By experiment, one obtains for Ba0.91Ca0.09Sn0.084Ti0.916O3 (ceramic, perovskite, at R-(O)-T phase boundary, 298 K) a piezoelectric coefficient d33 of 530 pC/N.

By experiment, one obtains for Ba0.841Ca0.159Hf0.094Ti0.906O3 (ceramic, orthorhombic-tetragonal phase boundary composition) a piezoelectric coefficient d33 of 448 pC/N.

By experiment, one obtains for (Bi0.51Na0.49)(Sc0.02Ti0.98)O3 (ceramic) a piezoelectric coefficient d33 of 75 pC/N.

By experiment, one obtains for Bi0.5(Na0.85K0.15)0.5TiO3 (film, effective maximum value from converse effect displacement-voltage loop, polycrystalline sol-gel film) a piezoelectric coefficient d33 of 159 pC/N.

Measurements on BaTiO3 (ceramic, sintered with LiF, 0.02 at% excess Ca) yield a piezoelectric coefficient d33 of 361 pC/N.

Measurements on PbZr0.965Ti0.035O3 (ceramic, poled, doped with 1 mol% Nb2O5) yield a piezoelectric coefficient d33 of 65 pC/N.

Measurements on Pb0.962Ba0.024Sr0.024(Sc0.5Nb0.5)0.16(Mg0.3333Nb0.6667)0.17(Ni0.3333Nb0.6667)0.17Zr0.13Ti0.37O3 (ceramic, perovskite, poled) yield a piezoelectric coefficient d33 of 850 pC/N.

By experiment, one obtains for Bi0.33Ba0.2Pb0.47Fe0.33Zr0.2Ti0.47O3 (ceramic, perovskite, poled, rhombohedral and tetragonal phases coexist) a piezoelectric coefficient d33 of 270 pC/N.

Measurements on Pb(Ni0.3333Sb0.6667)0.05(Zr0.52Ti0.48)0.95O3 (ceramic, perovskite, poled, mixed tetragonal and rhombohedral phases) yield a piezoelectric coefficient d33 of 269 pC/N.

By experiment, one obtains for K0.44Na0.52Li0.04Nb0.84Ta0.10Sb0.06O3 (film) a piezoelectric coefficient d33 of 53 pC/N.

By experiment, one obtains for Pb(Ni0.3333Nb0.6667)0.5Ti0.345Zr0.155O3 (ceramic, perovskite, composition near morphotropic phase boundary) a piezoelectric coefficient d33 of 900 pC/N.

Measurements on Bi0.5922La0.0378Pb0.37Ga0.0315Fe0.5985Ti0.37O3 (ceramic, perovskite, poled, rhombohedral and tetragonal phases coexist) yield a piezoelectric coefficient d33 of 63 pC/N.